{"formula": "CdO (monteponite)", "source": "experimental", "density [g/cm³]": 8.2386}
{"formula": "Ba0.6Sr0.4TiO3 (Pm-3m, ceramic, cubic perovskite, X-ray (theoretical) density from measured unit cell volume)", "source": "experimental", "density [g/cm³]": 5.698}
{"formula": "(NH4)2Ni(SO4)2(H2O)6 (monoclinic, 298 K)", "source": "experimental", "density [g/cm³]": 1.923}
{"formula": "Y2O3 (theoretical density of full-dense solid)", "source": "experimental", "density [g/cm³]": 5.031}
{"formula": "Bi2Te3 (R-3m, rhombohedral)", "source": "experimental", "density [g/cm³]": 7.85}
{"formula": "Ni3(AsO4)2(H2O)8 (annabergite, specific gravity, rounded)", "source": "experimental", "density [g/cm³]": 3}
{"formula": "B2O3 (amorphous, annealed glass)", "source": "experimental", "density [g/cm³]": 1.85}
{"formula": "K2S5O6(H2O)1.5 (orthorhombic)", "source": "experimental", "density [g/cm³]": 2.112}
{"formula": "Si (amorphous, hydrogenated a-Si:H, 298 K)", "source": "experimental", "density [g/cm³]": 2.1}
{"formula": "AgHgAsS3 (laffittite)", "source": "experimental", "density [g/cm³]": 6.11}
{"formula": "SiO2 (amorphous)", "source": "experimental", "density [g/cm³]": 2.16}
{"formula": "P (red phosphorus, type V, prepared at 570 C for 715 h)", "source": "experimental", "density [g/cm³]": 2.33}